{"formula": "UPt3 (high-temperature Curie-Weiss fit, for U, along c)", "source": "experimental", "effective paramagnetic moment [μB]": 2.37}
{"formula": "Lu2V2O7 (Fd-3m, pyrochlore, for V)", "source": "experimental", "effective paramagnetic moment [μB]": 1.9}
{"formula": "K2MnFe(CN)6 (for Mn)", "source": "experimental", "effective paramagnetic moment [μB]": 6.05}
{"formula": "Gd2(SO4)3 (Curie-Weiss fit 82.4 to 720.8 K, for Gd)", "source": "experimental", "effective paramagnetic moment [μB]": 7.89}